Experimental results

When K4Fe(CN)6(H2O)3 (relative to metallic iron, for Fe, 298 K) is measured, the isomer shift is -0.047 mm/s. When GdFe4B4 (R1+eFe4B4 tetragonal (eta phase), relative to iron at room temperature; approximate formula, slight rare-earth excess, for Fe, 300 K) is measured, the isomer shift is 0.022 mm/s. Researchers measured Fe (α, against Pd(57Co) source at 298 K, for Fe, 4.2 K) and found that its isomer shift is -0.056 mm/s. When NpIr2 (Fd-3m, cubic Laves phase, relative to NpO2, for Np, 1.7 K) is measured, the isomer shift is -4.9 mm/s. When LiTaO3 (relative to 181W in single-crystal W source, for Ta, 298 K) is measured, the isomer shift is -24.04 mm/s. When Fe3O4 (Fd-3m, magnetite, vs α-Fe; 491 kOe sextet, stoichiometric, for Fe, 298 K) is measured, the isomer shift is 0.34 mm/s. When SnO (relative to BaSnO3, for Sn, 78 K) is measured, the isomer shift is 2.7 mm/s. Researchers measured FeS2 (Pa-3, pyrite, relative to alpha-Fe, natural sample, for Fe, 298 K) and found that its isomer shift is 0.302 mm/s. When EuCl3 (powder, vs EuF3, for Eu, 298 K) is measured, the isomer shift is 0.049 mm/s. When H3Fe(CN)6 (relative to iron metal, for Fe, 80 K) is measured, the isomer shift is -0.117 mm/s. When Fe0.95C0.05 (martensite, against α-Fe; Fe without near C neighbours, for Fe) is measured, the isomer shift is 0 mm/s. Researchers measured Eu2(MoO4)3 (against Eu2O3, for Eu, 298 K) and found that its isomer shift is -0.46 mm/s.